Experimental results

| compound | Néel temperature [K], experimental |
|---|---|
| CeTe (Fm-3m, NaCl type, approximate) | 2 |